| compound | Vickers hardness [kgf/mm²], experimental |
|---|---|
| Al0.97Cr0.03 (splat-cooled metastable solid solution, microhardness) | 120 |
| W ((110) face, 400 g load, zone melted) | 373 |
| Ti50Be40Zr10 (amorphous) | 730 |
| Mg | 37 |
| Pt (polycrystal, high purity) | 40 |
| Pt0.947W0.053 (annealed) | 135 |
| Nb (Im-3m, polycrystal, bcc, annealed, commercial purity, 298 K) | 54 |
| Ni (fcc, annealed) | 70 |
| Al2O3 (1073 K) | 650 |
| PbAgSb3S6 (andorite, 25 g load, 10 indentations, natural mineral grain) | 171 |
| Ag2Hg3 (moschellandsbergite, 100 g load) | 153 |
| CoCrFeMnNi (polycrystal, fcc, as-printed by selective laser melting, 200 W, 650 mm/s) | 344.11 |
| Mg24Dy5 (second-phase crystals in Mg alloy, 293 K) | 223 |
| Sn (film, electrodeposited coating, typical value) | 5 |
| Cr (polycrystal, high purity) | 200 |
| Fe3C (cementite, approximate, micro-constituent of steel) | 1100 |